Experimental results

compound, source, bond length [Å]
"LiFePO4 (Pnma, olivine, to O(1) site, for Li-O)", measured, 2.171